Measured properties

Cd2P2O7 (P-1, mean over seven-coordinated metal site, for Cd-O, 298 K) | measured | bond length 2.46 Å
CaF2 (Fm-3m, fluorite, for Ca-F) | measured | bond length 2.366 Å
(H3O)2N4H4P4O6(OH)2 (mean over cyclotetraphosphazane ring, for P-N) | measured | bond length 1.661 Å
Ir (for Ir-Ir) | measured | bond length 2.72 Å
Er10(C2)2I18 (P21/c, within C2 unit, for C-C, 293 K) | measured | bond length 1.48 Å
MgSO4(H2O)4 (water-sulfate bond with O...O 2.86 A, for O-H) | measured | bond length 0.95 Å
WO2 (rutile, for W-O) | measured | bond length 2 Å
PrO (for Pr-O) | measured | bond length 2.52 Å
Bi (metallic, for Bi-Bi) | measured | bond length 3.1 Å
MgO (for Mg-O) | measured | bond length 2.11 Å
Li3ScF6 (for Sc-F) | measured | bond length 2.018 Å
Hf3N4 (I-43d, Th3P4 type, 4 shorter of 8 bonds, for Hf-N) | measured | bond length 2.17 Å